Experimental results

[measured] ThB6 (effective, with Richardson constant 0.5 A/cm2/K2): work function = 2.92 eV
[measured] W2B5 (extrapolated to 0 K from linear high-temperature dependence): work function = 3.79 eV
[measured] In2O3: work function = 5 eV
[measured] Mg (mean of literature values): work function = 3.46 eV
[measured] CuO: work function = 5.3 eV
[measured] Nb3B2 (298 K): work function = 3.37 eV
[measured] ZrO2 (effective work function at T, 1700 K): work function = 3.96 eV
[measured] W ((310) face, Richardson plot work function, ribbon surface within 1 deg of (310)): work function = 4.31 eV